Researchers measured NH4H2PO4 (along c, 298 K) and found that its static permittivity is 15.
When Zr0.8Sn0.2TiO4 (ceramic, microwave frequency) is measured, the static permittivity is 40.
When Si (DC) is measured, the static permittivity is 11.8.
Researchers measured Pb0.91La0.09(Zr0.65Ti0.35)0.9775O3 (ceramic, at 10 kHz, 298 K) and found that its static permittivity is 4650.
When Ba4.2(Sm0.9La0.1)9.2Ti18O54 (ceramic, microwave frequency) is measured, the static permittivity is 84.
When Ba2La4Ti5O18 (ceramic, microwave) is measured, the static permittivity is 46.
When GaS (in the basal plane) is measured, the static permittivity is 10.
When BaTiO3 (along a) is measured, the static permittivity is 2000.
When Mg3Si4O10(OH)2 (talc) is measured, the static permittivity is 9.3.
When BaTiO3 (tetragonal perovskite, single domain, free (unclamped), along c, 298 K) is measured, the static permittivity is 203.
Researchers measured SiO2 (low-temperature quartz, constant stress, in the basal plane) and found that its static permittivity is 4.58.
When LiCl (at 1 MHz, 293 K) is measured, the static permittivity is 11.